Some typical values of the bandgap are 0 eV for Co₂Ge and 4.12 eV for Li₄MgGe₂S₇.